Reported measurements

compound & method & Vickers hardness [kgf/mm²] \\
\hline
C (diamond) & experiment & 7500 \\